| composition | cohesive energy [kJ/mol], measured |
|---|---|
| Rb (standard atomization enthalpy) | 86 |
| Ir (enthalpy of atomisation) | 669 |
| Ba (bcc) | 183 |
| Pr (enthalpy of atomisation at 298.15 K, 298.15 K) | 356 |
| Al (atomization enthalpy at 298 K, 298 K) | 330 |
| Ti (atomisation enthalpy at 298 K, from standard state, 298 K) | 470 |
| K (bcc) | 90 |
| Ir (standard atomisation enthalpy) | 665 |
| Ta (enthalpy of atomization at 298 K, 298 K) | 774 |
| Se (atomization enthalpy of standard state, 298 K) | 227 |
| Ni (Fm-3m, fcc, heat of sublimation) | 430 |
| Cu | 330 |
| Li (atomization enthalpy at 298 K, 298 K) | 162 |
| Sc (heat of sublimation) | 378 |
| B (sublimation enthalpy) | 560 |
| Ir (enthalpy of atomization) | 671 |